[experimental] PbCa3H6SO4(SiO4)3 (roeblingite): density = 3.43 g/cm³
[experimental] Ni3(CO3)(OH)4(H2O)4 (zaratite, natural mineral specimen): density = 2.649 g/cm³